{"formula": "Mn1.62Fe1.38Al2Si3O12 (garnet, 298 K)", "source": "measured", "density [g/cm³]": 4.249}
{"formula": "AlPO4 (berlinite (trigonal))", "source": "measured", "density [g/cm³]": 2.64}
{"formula": "Tb2O3 (bcc)", "source": "measured", "density [g/cm³]": 7.81}
{"formula": "CaSO4(H2O)2 (C2/c, gypsum, specific gravity relative to water)", "source": "measured", "density [g/cm³]": 2.3}